Values from experiment

- SrBe3O4 (Be(2)-O(2) bond, three-coordinate Be, for Be-O): bond length (measured) 1.53 Å
- Zn0.84In0.24Cr1.78Se4 (Fd-3m, spinel, tetrahedral site, mixed Zn/In, for Zn-Se): bond length (measured) 2.4467 Å